Measurements on Cu2CdSiTe4 (I-42m, stannite, 300 K) yield a density of 5.9 g/cm³.

Measurements on U4O9 (cubic) yield a density of 11 g/cm³.

Measurements on Cu2ZnSiTe4 (tetragonal, from X-ray cell) yield a density of 5.8 g/cm³.

By experiment, one obtains for LiAlSi2O6 (spodumene (beta)) a density of 2.4 g/cm³.

Measurements on Zn3(PO4)2(H2O)4 (Pnma, hopeite, calculated from X-ray cell) yield a density of 3.1 g/cm³.

By experiment, one obtains for Ag0.798Pd0.202 (polycrystal, annealed) a density of 11 g/cm³.

Measurements on Si (cubic, 298 K) yield a density of 2.3 g/cm³.

Measurements on Li2O2 yield a density of 2.3 g/cm³.

Measurements on NaFe3Al6(Si6O18)(BO3)3(OH)4 (schorl tourmaline) yield a density of 3.2 g/cm³.

Measurements on Sm2O3 (288 K) yield a density of 7.4 g/cm³.

By experiment, one obtains for Cu2SO5 (C2/m, dolerophanite) a density of 4.2 g/cm³.

By experiment, one obtains for K2Sr(SO4)2 (kalistrontite) a density of 3.2 g/cm³.

Measurements on Cu (polycrystal, commercial purity (ETP copper), 298 K) yield a density of 8.9 g/cm³.

By experiment, one obtains for Rb (293 K) a density of 1.5 g/cm³.

Measurements on YbCl3 (monoclinic, 298 K) yield a density of 4.1 g/cm³.

Measurements on Na2Ga2GeS6 (orthorhombic, calculated from X-ray cell) yield a density of 2.9 g/cm³.